Laboratory data

According to lab measurements, NdGaO3 (orthorhombic, substrate, 298 K) has a unit cell of c = 7.73 Å.
According to lab measurements, Ta2Mg4O9 (P-3c1, Nb2Mn4O9 type) has a unit cell of a = 5.17 Å, c = 14.14 Å.
In the laboratory, ZrS2 (P-3m1, CdI2 type) shows a unit cell of a = 3.63 Å, c = 5.85 Å.
In the laboratory, Al (Fm-3m, fcc, 298 K) shows a unit cell of a = 4 Å.
According to lab measurements, (ZrO2)0.85(Y2O3)0.15 (Fm-3m, cubic fluorite) has a unit cell of a = 5.16 Å.
In the laboratory, Si (powder, 295.65 K) shows a unit cell of a = 5.43 Å.
In the laboratory, Ba(OH)2(H2O) (β (orthorhombic)) shows a unit cell of a = 3.89 Å, b = 6.37 Å, c = 6.95 Å.
In the laboratory, ZrBr (R-3m, ZrCl type) shows a unit cell of a = 3.51 Å.
According to lab measurements, YPO4 (I41/amd, xenotime, natural mineral) has a unit cell of a = 6.88 Å, c = 6.03 Å.
According to lab measurements, Na1.5Mg2Al5.5Si30.5O72(H2O)18 (ferrierite) has a unit cell of a = 19.2 Å, b = 14.1 Å, c = 7.5 Å.
In the laboratory, Ca10(Si2O7)2(SiO4)(OH)2Cl2 (rustumite) shows a unit cell of a = 7.62 Å, b = 18.55 Å, c = 15.51 Å.
According to lab measurements, Be2Mo (P63/mmc, C14) has a unit cell of a = 4.44 Å, c = 7.35 Å.
According to lab measurements, TmPo (Fm-3m, NaCl type, 298 K) has a unit cell of a = 6.26 Å.
In the laboratory, NH4MgPO4(H2O)6 (struvite) shows a unit cell of a = 6.1 Å, b = 6.98 Å, c = 11.2 Å.
According to lab measurements, LiBa2EuO4 (LiEu3O4 type) has a unit cell of a = 11.88 Å, b = 12.13 Å, c = 3.6 Å.
According to lab measurements, FeSb2O4 (P42/mbc, schafarzikite, synthetic) has a unit cell of a = 8.62 Å, c = 5.92 Å.
According to lab measurements, CrNbO4 (P42/mnm, rutile) has a unit cell of a = 4.63 Å, c = 3 Å.
According to lab measurements, CrCl2 has a unit cell of c = 3.49 Å.
In the laboratory, LuFeCoO4 (R-3m, (1,1)-type) shows a unit cell of c = 25.31 Å.
According to lab measurements, CeAl2 (Fd-3m, Cu2Mg type) has a unit cell of a = 8.06 Å.
According to lab measurements, Lu2Fe3O7 (P63/mmc, (2,1)-type) has a unit cell of c = 28.44 Å.
In the laboratory, InAs (F-43m, zinc blende) shows a unit cell of a = 6.05 Å.
In the laboratory, TiO2 (I41/amd, film, anatase, film on SrTiO3 crystallised at 600 C) shows a unit cell of c = 9.54 Å.
According to lab measurements, SnBi2Te4 (hexagonal, tetradymite-like layered) has a unit cell of c = 41.62 Å.